compound, source, bulk modulus [GPa]
"Ag (Fm-3m, fcc, 298 K)", measured, 101
CaO, measured, 116
"InN (P63mc, wurtzite)", measured, 126
"Al (Fm-3m, fcc)", measured, 78.9
"NaCl (adiabatic, 300 K)", measured, 25.209
"Mg (hexagonal, derived from measured stiffnesses, Voigt and Reuss averages equal, 300 K)", measured, 35.3
"Ti0.6Nb0.4 (Im-3m, β (bcc), from single-crystal elastic constants)", measured, 126.6
HfCo2, measured, 167
"MgSiO3 (Pnma, perovskite, adiabatic, 298 K)", measured, 253
"Al2O3 (trigonal, Reuss value from single-crystal elastic constants, 900 K)", measured, 241.6
"GaSb (beta-Sn type, high-pressure phase, extrapolated to zero pressure)", measured, 58.8
"MnO (Fm-3m, manganosite, adiabatic, compression data refitted with Birch-Murnaghan equation)", measured, 142